Experiments find that MgO (along [100]) has a longitudinal speed of sound of 9230 m/s.

Experiments find that PbSe (Fm-3m, NaCl type) has a longitudinal speed of sound of 3220 m/s.

Experiment gives Cu (mean value) a longitudinal speed of sound of 4700 m/s.

Experiment gives K0.8Na0.2NbO3 (poled along [001]C, along [100], 298 K) a longitudinal speed of sound of 7860 m/s.

Experiments find that Fe3O4 (Fd-3m, magnetite, inverse spinel, along [111]) has a longitudinal speed of sound of 7214 m/s.

Experiment gives LiNbO3 (along a) a longitudinal speed of sound of 6548.7 m/s.

Experiments find that Au has a longitudinal speed of sound of 3104 m/s.

Experiments find that Fe (Im-3m, α) has a longitudinal speed of sound of 5920 m/s.